Laboratory data

composition	density (measured) [g/cm³]
Al2O3 (R-3c, corundum, synthetic ruby, specific gravity of matching liquid)	4
PuFO (fcc)	9.76
O (solid, 0 K)	1.568
ZnS (cubic, 77 K)	4.099
FeS (given as specific gravity)	4.76
ReSi2 (I4/mmm, tetragonal, MoSi2 type)	10.71
Mg3Si4O10(OH)2 (talc)	2.7
SnO2 (given as specific gravity)	6.95
CoO (293 K)	6.39
Ni6Fe2(OH)16CO3(H2O)4 (reevesite)	2.8
Sn (293 K)	7.284
Cu (polycrystal, commercial-purity wrought copper (Cu-ETP/Cu-FRHC), 293 K)	8.9
Ca3Fe2(SiO4)3 (garnet (andradite))	3.85
As2S3 (orpiment, printed as specific gravity)	3.49
BP (F-43m, sphalerite, low-temperature)	2.9
TiOSO4(H2O) (orthorhombic, 298 K)	2.71
CaMgSi2O6 (diopside, specific gravity)	3.28
YB12 (Fm-3m, UB12 type, X-ray density)	3.43
Bi2Fe4O9 (Pbam, ceramic, orthorhombic)	6.51
W2C (hexagonal, theoretical density)	17.34
ZnO (P63mc, zincite)	5.605
TiAl (L10)	3.83
Cu0.875InSnS4 (cubic)	4.8
Li2(Si0.25Ge0.75)2O5 (Aem2, orthorhombic)	3.27